- Ag (film, at 650 nm, coated plane mirror, directional-hemispherical): reflectance (experimental) 98.8 %
- Ag (film, at 500 nm, polished electroplated coating): reflectance (experimental) 91 %